Values from experiment

| compound | hole mobility [cm²/(V s)], measured |
|---|---|
| SnSe | 100 |
| Si (doping 1e16 cm-3, 300 K) | 400 |
| CdTe (film, epitaxial film, maximum reported) | 50 |
| MgO (1673 K) | 4 |
| Si (pure, intrinsic, 300 K) | 500 |
| ZnTe (cubic) | 130 |
| Tl2Ba2CuO6 (Tl2201, normal state, oxygen-doped sample with Tc 50 K, Hall, 300 K) | 5.4 |
| Si (Fd-3m, cubic, heavy holes, 300 K) | 480 |
| Bi2Te3 (1.6e+19 carriers per cm³, p-type, doped by off-stoichiometry, in the basal plane, Hall, 77 K) | 2700 |
| Cu2O (film, polycrystalline film, highest reported, 298 K) | 60 |
| Si (2e+16 carriers per cm³, minority carriers, n-type Czochralski, dopant-compensated; carrier density is of electrons) | 252 |
| GaAs (film, 8.6e+13 carriers per cm³, p-type, unintentionally doped epilayer, 77 K) | 7800 |